Laboratory data

compound	unit cell (experimental)
Ca2MgSi2O7 (P-421m, powder, akermanite)	a = 7.84 Å, c = 5.01 Å
Sr2LaMn2O6.98 (tetragonal layered perovskite)	a = 3.87 Å, c = 19.96 Å
GeO2 (P42/mnm, rutile)	a = 4.39 Å, c = 2.86 Å
Mo2N (β, face-centred tetragonal, face-centred tetragonal cell, quenched)	a = 4.18 Å, c = 4.02 Å
WS2 (3R)	a = 3.16 Å, c = 18.35 Å
TaNb2HfZrTi (Im-3m, polycrystal, bcc, arc-melted)	a = 3.38 Å
Ni2PSn (T5, Ni2PSn type)	a = 12.8 Å
Fe2As (P4/nmm, Cu2Sb type)	a = 3.63 Å, c = 5.97 Å
Na2W2O7 (phase II, high-pressure form)	a = 3.78 Å, b = 26.61 Å, c = 5.43 Å
Tm2S2O	a = 8.16 Å, b = 6.8 Å, c = 6.77 Å
Ru (hP2)	a = 2.71 Å
ZrTe (P63/mmc, NiAs type)	a = 3.96 Å, c = 6.69 Å
SmSF (P4/nmm, PbFCl type)	c = 6.83 Å
Na2B4O5(OH)4(H2O)8 (borax)	a = 11.88 Å, b = 10.64 Å, c = 12.2 Å
CoCl2 (R-3m, CdCl2 type)	c = 17.36 Å
Dy6NiGe2S14 (hexagonal)	a = 9.74 Å, c = 5.77 Å
Fe (α)	a = 2.87 Å
Ba2MnUO6 (Fm-3m, (NH4)3FeF6 type)	a = 8.47 Å
FeCl3 (R-3, molysite)	c = 17.29 Å
Lu2SiO5 (monoclinic C2/c)	a = 10.26 Å, b = 6.65 Å, c = 12.36 Å
Dy2Se3 (Sb2S3 type)	a = 11.08 Å, b = 4.01 Å, c = 10.91 Å
YbMn4Al8 (I4/mmm, CeMn4Al8 type)	a = 8.82 Å, c = 5.08 Å
Mg3As2 (P-3m1, La2O3 type)	a = 4.26 Å, c = 6.74 Å
CuI (cF8)	a = 6.04 Å
IrF6 (powder, cubic)	a = 6.23 Å
Fe (Fm-3m, γ (fcc), 1370 K)	a = 3.64 Å
MgSiO3 (orthoenstatite)	a = 18.2 Å, b = 8.86 Å, c = 5.2 Å
Ca3Al2Ge3O12 (Ia-3d, garnet)	a = 12.12 Å
MnGa (monoclinic)	a = 25.9 Å, b = 12.5 Å, c = 11.5 Å
TbNiAl0.6In0.4 (powder, 300 K)	a = 7.21 Å, c = 3.84 Å
SrW0.5Zn0.5O3 (perovskite, cubic or pseudocubic cell, 703 K)	a = 7.96 Å
CuHo3GeSe7 (hexagonal)	a = 10.2 Å